Researchers measured BeO and found that its Knoop hardness is 1200 kgf/mm².
Researchers measured SiO2 (P3221, α-quartz, directional average) and found that its Knoop hardness is 955 kgf/mm².
When AgCl0.25Br0.75 is measured, the Knoop hardness is 15 kgf/mm².
Researchers measured Cd and found that its Knoop hardness is 37 kgf/mm².
When Sn (10 g load, mechanically polished) is measured, the Knoop hardness is 6.8 kgf/mm².
When InP (300 K) is measured, the Knoop hardness is 535 kgf/mm².
Researchers measured ZrSiO4 (I41/amd, zircon, approximate) and found that its Knoop hardness is 1340 kgf/mm².
Researchers measured Y3Al5O12 (garnet) and found that its Knoop hardness is 1215 kgf/mm².
When BN (cubic, HK 0.1, approximate) is measured, the Knoop hardness is 4700 kgf/mm².
When TlCl is measured, the Knoop hardness is 13 kgf/mm².
Researchers measured SiO2 (amorphous) and found that its Knoop hardness is 600 kgf/mm².
Researchers measured B4C (100 g load) and found that its Knoop hardness is 3491 kgf/mm².
Researchers measured C (diamond) and found that its Knoop hardness is 10000 kgf/mm².
When NbC (cubic, 823 K) is measured, the Knoop hardness is 1000 kgf/mm².
Researchers measured Cr (Im-3m, (001) face, bcc, along [100]) and found that its Knoop hardness is 139 kgf/mm².
Researchers measured MgO (600 g load, perpendicular to cleavage planes) and found that its Knoop hardness is 692 kgf/mm².
When As38.7Se61.3 (amorphous) is measured, the Knoop hardness is 114 kgf/mm².
Researchers measured TiN (film, 4 um arc coating on hardmetal, 50 gf load, 298 K) and found that its Knoop hardness is 3300 kgf/mm².
When TlBr0.4I0.6 (CsCl type) is measured, the Knoop hardness is 40 kgf/mm².
Researchers measured Si and found that its Knoop hardness is 950 kgf/mm².
When C ((100) face, diamond, 300 K) is measured, the Knoop hardness is 10300 kgf/mm².
Researchers measured Al2O3 (ruby, Cr-doped, 1.6e19 cm-3, 300 K) and found that its Knoop hardness is 2100 kgf/mm².
Researchers measured Mo2C ((0001) face, 1000 g load, average of orientations, 298 K) and found that its Knoop hardness is 1340 kgf/mm².
When VC (273 K) is measured, the Knoop hardness is 2200 kgf/mm².
Researchers measured GaP (F-43m, zincblende) and found that its Knoop hardness is 850 kgf/mm².
When SiC is measured, the Knoop hardness is 2135 kgf/mm².
Researchers measured TiN (100 g load, approximate) and found that its Knoop hardness is 1800 kgf/mm².
Researchers measured ZrSi (100 g load) and found that its Knoop hardness is 1030 kgf/mm².
When CaF2 is measured, the Knoop hardness is 158.3 kgf/mm².
Researchers measured SiC (moissanite, hexagonal) and found that its Knoop hardness is 3000 kgf/mm².
When (ZnS)0.98(CuFeS2)0.02 (F-43m, zincblende) is measured, the Knoop hardness is 226 kgf/mm².
When Al2O3 (R-3c, corundum, on face parallel to c axis) is measured, the Knoop hardness is 2200 kgf/mm².